Laboratory data

| composition | saturation moment per atom [μB], experimental |
|---|---|
| Co (P63/mmc, hcp, 0 K) | 1.721 |
| Co2VO4 (spinel, 4 K) | 0.03 |
| HoZn (Pm-3m, CsCl-structure, 4.2 K) | 4.22 |
| MnFe2O4 (spinel) | 0.643 |
| Fe0.94Sn0.06 | 2.16 |
| CoFe2O4 (Fd-3m, spinel) | 0.524 |
| YNd2Fe5O12 (Ia-3d, garnet, low temperature) | 0.325 |
| GdRu2 (P63/mmc, MgZn2 type, 0 K) | 2.1 |
| Ni (at saturation) | 0.6 |
| Pd2MnGe (Heusler) | 0.8 |
| Y2Co14B (at 18-35 T, 4.2 K) | 1.142 |
| Co (Im-3m, film, bcc, 3 nm film on GaAs(001)) | 1.2 |
| TbOs2 (P63/mmc, C14) | 2.44 |
| MnAlGe (Cu2Sb type, spontaneous moment) | 0.567 |
| YbFeNi4 (cubic) | 0.0317 |
| GdN (0 K) | 3.3 |
| BaMg2Fe16O27 (W-type hexaferrite, 0 K) | 0.565 |
| Fe (alpha) | 2.22 |
| CoPt (P4/mmm, CuAu type, ordered state, 0 K) | 1 |
| MgFe2O4 (Fd-3m, polycrystal, spinel, slowly cooled) | 0.157 |
| GdAl2 (Fd-3m, MgCu2 type, 4.2 K) | 2.37 |
| Ni (bulk) | 0.568 |
| ErFe10Mo2 (I4/mmm, ThMn12 type, 4.2 K) | 0.277 |
| Y3Fe4.75Ni0.25O11.75F0.25 (Ia-3d, garnet, 0 K) | 0.275 |